## Ge2Sb2Te5 (polycrystal, optical absorption)
Experimental results
optical gap: 0.5 eV

## CuIn0.71Ga0.29Se2 (film, grown by three-stage process)
Experimental results
optical gap: 1.14 eV

## Mg0.01Zn0.99O (P63mc, film, wurtzite, transmittance Tauc plot)
Experimental results
optical gap: 3.4 eV

## CdS (powder, direct, photoacoustic spectroscopy)
Experimental results
optical gap: 2.39 eV